Experimental results

| composition | density [g/cm³], measured |
|---|---|
| NaCa2Al2F4(PO4)2(OH)(H2O)2 (morinite) | 3 |
| (NH4)5Mo2Cl9(H2O) (Cmc21, directly measured density) | 2.2 |